Laboratory data

[experimental] MoF4O: heat of fusion = 3.5 kJ/mol
[experimental] Hg2I2 (I4/mmm, D3_1 type): heat of fusion = 27.2 kJ/mol
[experimental] CS2: heat of fusion = 4.39 kJ/mol
[experimental] WO3: heat of fusion = 73 kJ/mol
[experimental] AgF: heat of fusion = 17 kJ/mol
[experimental] TiCl4 (monoclinic): heat of fusion = 9.97 kJ/mol
[experimental] Mg3Bi2: heat of fusion = 91.5 kJ/mol
[experimental] KNO3 (hexagonal): heat of fusion = 9.7 kJ/mol